Values from experiment

formula, source, pressure derivative of the bulk modulus
LiI, experimental, 4.9
"KAl3Si3O10(OH)2 (powder, muscovite, isothermal)", experimental, 6.9